## CuCl2
Experimental results
formation enthalpy: -226 kJ/mol